formula, source, resistivity [μΩ cm]
Rh (293 K), experimental, 4.37
"Ag (Fm-3m, fcc, solid at melting point, 99.999% pure or purer, 1235.08 K)", experimental, 8.415
"Cr7C3 (trigonal, 298 K)", experimental, 84
"Be (P63/mmc, hcp, 293 K)", experimental, 4.2
"C6Ba (electrical conductivity, graphite intercalation compound, in the basal plane, 300 K)", experimental, 3.85
"Lu (P63/mmc, hcp, 298 K)", experimental, 55.6
Rb (273 K), experimental, 11.7
Fe (carbonyl iron), experimental, 9.97
"Mo (bcc, 2273 K)", experimental, 60
"Al (polycrystal, 1199 high-purity grade, O temper, 293 K)", experimental, 2.67
Na0.057Pb0.943 (573 K), experimental, 71.4
"Pu (α, monoclinic, 298 K)", experimental, 150